Measured properties

By experiment, one obtains for Ge (Fd-3m, diamond, light holes, 1.3 to 4.2 K) a hole mass of 0.043 m_e.

Measurements on CdTe (along [100], light holes) yield a hole mass of 0.12 m_e.

By experiment, one obtains for CdS a hole mass of 0.9 m_e.

Measurements on GaP (along [100], light holes, 300 K) yield a hole mass of 0.17 m_e.

Measurements on PbTe (curvature mass of one valley, transverse, 298 K) yield a hole mass of 0.02 m_e.

Measurements on GaAs (F-43m, zincblende, split-off, 300 K) yield a hole mass of 0.15 m_e.

Measurements on InAs (directional geometric average mass) yield a hole mass of 0.33 m_e.

Measurements on InSb (light holes) yield a hole mass of 0.016 m_e.

Measurements on Yb4As3 (As 4p holes, semimetal, low temperature) yield a hole mass of 0.28 m_e.

Measurements on ZnTe (F-43m, zincblende, light holes) yield a hole mass of 0.17 m_e.

By experiment, one obtains for InSb (F-43m, zincblende, split-off, 300 K) a hole mass of 0.11 m_e.

Measurements on Sn (Fd-3m, α) yield a hole mass of 0.2 m_e.

By experiment, one obtains for Cu2S (9.2e+18 carriers per cm³, Cd doped, 300 K) a hole mass of 1.6 m_e.

Measurements on Si yield a hole mass of 0.39 m_e.

Measurements on In0.53Ga0.47As (F-43m, zinc blende, light holes) yield a hole mass of 0.05 m_e.

By experiment, one obtains for InAs (F-43m, 3e+16 carriers per cm³, zincblende, p-type, light holes, 0 K) a hole mass of 0.025 m_e.

Measurements on GaAs (average over directions, light holes) yield a hole mass of 0.082 m_e.

Measurements on CuInSe2 (I-42d, chalcopyrite) yield a hole mass of 0.7 m_e.

By experiment, one obtains for InAs (mean over directions, light holes) a hole mass of 0.026 m_e.

Measurements on Ge (field along [110], light holes, 1 K) yield a hole mass of 0.042 m_e.

Measurements on GaTe yield a hole mass of 1.3 m_e.

Measurements on PbTe (Fm-3m, NaCl-type, transverse) yield a hole mass of 0.025 m_e.

By experiment, one obtains for InTe a hole mass of 0.26 m_e.

By experiment, one obtains for Ge (heavy holes, 4 K) a hole mass of 0.28 m_e.

Measurements on Si (low temperature, heavy holes) yield a hole mass of 0.54 m_e.

Measurements on GaAs (F-43m, zincblende, averaged, heavy holes) yield a hole mass of 0.53 m_e.

By experiment, one obtains for CdS (P63mc, wurtzite, A valence band (Γ9), along c) a hole mass of 5 m_e.

Measurements on GaAs (weighted average) yield a hole mass of 0.5 m_e.

Measurements on PbTe (valence band edge, single ellipsoid, units of m0, longitudinal) yield a hole mass of 0.31 m_e.

Measurements on GaAs (F-43m, zinc blende, light holes, 300 K) yield a hole mass of 0.09 m_e.

Measurements on GaAs (split-off) yield a hole mass of 0.15 m_e.

By experiment, one obtains for PbTe (rock salt) a hole mass of 0.2 m_e.